Experiments find that H2TeO3 has a formation enthalpy of -146 kcal/mol.
Experiment gives CdCl2(NH3)4 (298 K) a formation enthalpy of -195 kcal/mol.
Experiment gives GeO2 (apparently amorphous form, 298 K) a formation enthalpy of -129 kcal/mol.
Experiment gives Ba(ReO4)2(H2O)4 (298 K) a formation enthalpy of -805 kcal/mol.
Experiment gives CaAl2Si2O8 (anorthite (triclinic)) a formation enthalpy of -1010 kcal/mol.
Experiment gives NbBe12 (298 K) a formation enthalpy of -30 kcal/mol.
Experiments find that UOBr2 (298 K) has a formation enthalpy of -246 kcal/mol.
Experiments find that Mg3Sb2 has a formation enthalpy of -68 kcal/mol.
Experiments find that TiC (cubic face-centered) has a formation enthalpy of -44 kcal/mol.
Experiment gives PuH2 (298 K) a formation enthalpy of -32 kcal/mol.
Experiment gives NiBr2 (298 K) a formation enthalpy of -53 kcal/mol.
Experiment gives Mg(OH)2 (298 K) a formation enthalpy of -223 kcal/mol.
Experiments find that CsCl (298 K) has a formation enthalpy of -107 kcal/mol.
Experiment gives CaSO4 (β, soluble) a formation enthalpy of -340 kcal/mol.
Experiment gives Ba(ClO4)2 a formation enthalpy of -188 kcal/mol.
Experiment gives CaSO4 (insoluble form, 298 K) a formation enthalpy of -339 kcal/mol.